{"formula": "Cu3V2O8", "source": "measured", "bulk modulus [GPa]": 52}
{"formula": "Fe2SiO4 (Fd-3m, spinel, isothermal)", "source": "measured", "bulk modulus [GPa]": 197}
{"formula": "Ca0.75Fe4Sb12 (Im-3, polycrystal, filled skutterudite, 99% dense, hand milled and hot pressed, 298 K)", "source": "measured", "bulk modulus [GPa]": 73}
{"formula": "BaCuO2", "source": "measured", "bulk modulus [GPa]": 114}
{"formula": "NiBr2", "source": "measured", "bulk modulus [GPa]": 26.8}
{"formula": "K (isothermal, 220.8 K)", "source": "measured", "bulk modulus [GPa]": 3.268}
{"formula": "Si (adiabatic, Voigt-Reuss-Hill average, 298 K)", "source": "measured", "bulk modulus [GPa]": 97.9}
{"formula": "Ag (isotropic)", "source": "measured", "bulk modulus [GPa]": 103}
{"formula": "LuLiF4 (I41/a, powder, scheelite, Birch-Murnaghan fit, 298 K)", "source": "measured", "bulk modulus [GPa]": 85}
{"formula": "MgSiO3 (R-3, ilmenite)", "source": "measured", "bulk modulus [GPa]": 210}
{"formula": "Mg2SiO4 (Imma, wadsleyite, adiabatic)", "source": "measured", "bulk modulus [GPa]": 172}
{"formula": "PbTiO3 (powder, tetragonal perovskite (I), Birch-Murnaghan fit with K0' fixed at 4, 298 K)", "source": "measured", "bulk modulus [GPa]": 82.4}
{"formula": "Al2Gd", "source": "measured", "bulk modulus [GPa]": 78}
{"formula": "H2 (P63/mmc, hcp, adiabatic, 75% ortho-H2, 4.2 K)", "source": "measured", "bulk modulus [GPa]": 0.174}
{"formula": "MnS (alabandite)", "source": "measured", "bulk modulus [GPa]": 81}
{"formula": "(Y2O3)0.995(ThO2)0.005 (ceramic, Y2O3 doped with 0.5 mol% ThO2)", "source": "measured", "bulk modulus [GPa]": 136.41}
{"formula": "EuSe (Fm-3m, cubic)", "source": "measured", "bulk modulus [GPa]": 52}
{"formula": "Mo", "source": "measured", "bulk modulus [GPa]": 285}
{"formula": "CaCO3 (R-3c, calcite, isotropic aggregate value)", "source": "measured", "bulk modulus [GPa]": 70.2}
{"formula": "Tm2O3 (C-type cubic, B0' = 4)", "source": "measured", "bulk modulus [GPa]": 154.5}
{"formula": "SiO2 (quartz)", "source": "measured", "bulk modulus [GPa]": 37.07}
{"formula": "Fe2SiO4 (Fd-3m, spinel, isothermal)", "source": "measured", "bulk modulus [GPa]": 189}
{"formula": "CuZn (cubic, from single-crystal elastic constants, 293 K)", "source": "measured", "bulk modulus [GPa]": 116.2}
{"formula": "CeAl3", "source": "measured", "bulk modulus [GPa]": 46}